Measured properties

Experiments find that Si (interstitial Al, double donor, second donor level (+/++), for Al) has a defect level above the valence band of 0.17 eV. Experiment gives Ge (donor level, substitutional, for Au) a defect level above the valence band of 0.05 eV. Experiments find that Ge (acceptor ionisation energy, for In) has a defect level above the valence band of 0.011 eV. Experiments find that SiC (P63mc, 6H, shallow acceptor, cubic-like sites (k1, k2), for Ga) has a defect level above the valence band of 0.333 eV. Experiment gives GaAs (acceptor, Cu on Ga site, charge transition -/2- tentatively assigned, for Cu) a defect level above the valence band of 0.156 eV. Experiment gives Si (interstitial, single donor (0/+), corrected for capture cross-section activation energy, for Fe) a defect level above the valence band of 0.39 eV. Experiment gives Ge (acceptor, A- state, for Fe) a defect level above the valence band of 0.34 eV. Experiment gives GaAs (shallow acceptor ionization energy, for C) a defect level above the valence band of 0.026 eV. Experiment gives Si (donor, irradiated bulk Si, for C interstitial-C substitutional pair) a defect level above the valence band of 0.09 eV. Experiments find that C (diamond, acceptor, listed for muonic-atom analogue, for B) has a defect level above the valence band of 0.37 eV. Experiment gives InP (deep acceptor, for Fe) a defect level above the valence band of 0.7 eV. Experiment gives Si (Ni-related hole trap, silicided sample, for Ni) a defect level above the valence band of 0.22 eV. Experiments find that Si (acceptor, X centre, for Ga-C complex) has a defect level above the valence band of 0.0563 eV. Experiment gives GaAs (acceptor, neutral to singly ionized, substitutional metal site, for Mn) a defect level above the valence band of 0.11 eV. Experiments find that GaAs (acceptor, tentative assignment, for Ga vacancy-Ga antisite pair) has a defect level above the valence band of 0.174 eV. Experiment gives Si (donor, substitutional, one of two donor levels, for Co) a defect level above the valence band of 0.41 eV.